Measured properties

Q: What Poisson's ratio has been measured for AlN (ceramic)?
A: 0.23.

Q: What Poisson's ratio has been measured for Ga2O3 (C2/m, β, Voigt average of measured single-crystal stiffnesses, 298 K)?
A: 0.295.